Measured properties

Si (E170 level, for TiH complex) by measurement -> defect level below the conduction band 0.34 eV
Si (interstitial, for B) by measurement -> defect level below the conduction band 0.13 eV
Ge (substitutional, double acceptor -/2-, n-type Ge, apparent activation energy, for Ni) by measurement -> defect level below the conduction band 0.299 eV
Si (-/0 transition, for divacancy) by measurement -> defect level below the conduction band 0.39 eV